Laboratory data

Q: What bulk modulus has been measured for CsCl (from single-crystal elastic constants, 293 K)?
A: 18 GPa.

Q: What bulk modulus has been measured for TiN (cubic)?
A: 325 GPa.

Q: What bulk modulus has been measured for I (298 K)?
A: 7.7 GPa.

Task: give the experimental result for BN (amorphous).
Answer: bulk modulus 100 GPa

Task: give the experimental result for TiO2 (P42/mnm, rutile).
Answer: bulk modulus 224 GPa

Q: What bulk modulus has been measured for PbO (massicot, isothermal)?
A: 23 GPa.

Q: What bulk modulus has been measured for Fe2SiO4 (Fd-3m, spinel)?
A: 207 GPa.

Q: What bulk modulus has been measured for Y2O3 (cubic)?
A: 150 GPa.

Task: give the experimental result for NaClO3 (cubic, from single-crystal elastic constants).
Answer: bulk modulus 27 GPa

Q: What bulk modulus has been measured for KF (Fm-3m, NaCl structure)?
A: 30 GPa.

Q: What bulk modulus has been measured for CaMgSi2O6 (C2/c, diopside, isothermal, 298 K)?
A: 114 GPa.

Q: What bulk modulus has been measured for LiScSiO4 (Pnma, olivine, isothermal, K' fixed at 4, 300 K)?
A: 118 GPa.

Q: What bulk modulus has been measured for Mg2SiO4 (adiabatic, 700 K)?
A: 122 GPa.

Q: What bulk modulus has been measured for Fe2N (Pbcn, ζ)?
A: 162 GPa.

Q: What bulk modulus has been measured for Ho (polycrystal, 298 K)?
A: 41 GPa.

Q: What bulk modulus has been measured for Mg0.9Fe0.1SiO3 (orthorhombic perovskite, isothermal, Birch-Murnaghan fit, K' = 3.9, 298 K)?
A: 266 GPa.